Nb3Be2 has no energy gap: it is a metal.

For ReBe22, the energy gap is zero.

The accepted value for the energy gap of BeSe is 4.2 eV.

RuBe2 is metallic, so its energy gap is 0 eV.